Laboratory data

[experimental] TbCo4B (P6/mmm, CeCo4B type, 298 K): unit cell = c = 6.864 Å
[experimental] Mn (γ, tetragonally distorted fcc cell): unit cell = a = 3.782 Å, c = 3.533 Å
[experimental] LiIO3 (P6322, hexagonal): unit cell = a = 5.48 Å, c = 5.172 Å
[experimental] Y(Rh0.85Ru0.15)4B4 (I41/acd, LuRu4B4 type): unit cell = a = 7.484 Å, c = 14.895 Å